Reported measurements

compound	unit cell (measured)
Al0.5Dy3(Si0.50Al0.50)S7 (hexagonal)	a = 9.636 Å, c = 5.944 Å
BN (B12)	a = 2.52 Å, c = 6.69 Å
Sc2O2S (P63/mmc, hexagonal)	a = 3.527 Å
GeSe0.5Te0.5 (cubic, 787 K)	a = 5.884 Å
SrHfO3 (perovskite, cubic or pseudocubic perovskite cell)	a = 4.069 Å
TiCo (cubic)	a = 2.988 Å
Ni3GaSb (ε, hexagonal)	c = 5.141 Å
BaAl4 (I4/mmm, BaAl4 type)	c = 11.278 Å